Measured properties

- PbTe (highest observed, 300 K): electron mobility (lab-measured) 0.17 m²/(V s)
- GaP (F-43m, zincblende, 298 K): electron mobility (lab-measured) 0.017 m²/(V s)
- InAs0.04Sb0.96 (film, n-type, 100 um epilayer grown from graphite boat, substrate removed, Hall, 300 K): electron mobility (lab-measured) 6 m²/(V s)
- InSb (highest recorded value, bulk, 298 K): electron mobility (lab-measured) 7.7 m²/(V s)
- PbSe (Fm-3m, NaCl type, approximate value, 300 K): electron mobility (lab-measured) 0.15 m²/(V s)
- Ge (diamond cubic, 298 K): electron mobility (lab-measured) 0.39 m²/(V s)
- (Cd0.7Zn0.24Mn0.06)3As2 (4e+18 carriers per cm³, Hall, 4.2 K): electron mobility (lab-measured) 1.2 m²/(V s)
- GaAs (semi-insulating, undoped, from mixed-conduction analysis, Hall, 298 K): electron mobility (lab-measured) 0.61 m²/(V s)
- GaAs (film, 3e+15 carriers per cm³, n-type, Se-doped, MBE, Hall, 77 K): electron mobility (lab-measured) 2.4 m²/(V s)
- GaAs (highest observed, 77 K): electron mobility (lab-measured) 10 m²/(V s)
- InAs (film, 1.3e+15 carriers per cm³, undoped epitaxial layer on n++-InAs, 77 K): electron mobility (lab-measured) 7.9 m²/(V s)
- GaAs (approximate, best refined material): electron mobility (lab-measured) 0.8 m²/(V s)
- Si (Fd-3m, diamond cubic, lightly doped): electron mobility (lab-measured) 0.135 m²/(V s)
- HgSe (298 K): electron mobility (lab-measured) 1.5 m²/(V s)
- InAs (highest observed, 77 K): electron mobility (lab-measured) 10 m²/(V s)
- GaAs (F-43m, zincblende, pure): electron mobility (lab-measured) 0.9 m²/(V s)
- InSb (film, 1e+16 carriers per cm³, n-type, undoped, 3.5 um layer on sapphire, Hall): electron mobility (lab-measured) 1.7 m²/(V s)
- Bi (single-ellipsoid tensor component, tilt ignored, from galvanomagnetic data, along bisectrix, 80 K): electron mobility (lab-measured) 1.4 m²/(V s)
- Bi2Te3: electron mobility (lab-measured) 0.125 m²/(V s)
- HgTe (unintentionally doped): electron mobility (lab-measured) 3.2 m²/(V s)
- InSb: electron mobility (lab-measured) 7.5 m²/(V s)
- InSb (bulk, approximate, 298 K): electron mobility (lab-measured) 8 m²/(V s)
- InP (low field, 298 K): electron mobility (lab-measured) 0.54 m²/(V s)
- CdTe (77 K): electron mobility (lab-measured) 1.5 m²/(V s)
- PbTe (8.7e+17 carriers per cm³, n-type, Ag-doped, Hall, 77 K): electron mobility (lab-measured) 3.2 m²/(V s)
- ZnS (highest observed, 300 K): electron mobility (lab-measured) 0.014 m²/(V s)
- CdSe (highest observed, 77 K): electron mobility (lab-measured) 0.34 m²/(V s)
- PtSb2 (Pa-3, pyrite, approximate value, 300 K): electron mobility (lab-measured) 0.025 m²/(V s)
- CdTe (highest value, Hall, 300 K): electron mobility (lab-measured) 0.12 m²/(V s)
- AgCl (photoexcited carriers, impurity-limited, sample dependent, Hall, 4.2 K): electron mobility (lab-measured) 3.8 m²/(V s)
- PbS: electron mobility (lab-measured) 0.1 m²/(V s)
- Si (low field, 298 K): electron mobility (lab-measured) 0.15 m²/(V s)